Laboratory data

| composition | longitudinal speed of sound [km/s], experimental |
|---|---|
| YBa2Cu3O7 (ceramic, 300 K) | 4.2 |
| Ta (Hill average of single-crystal elastic constants, 300 K) | 4.2 |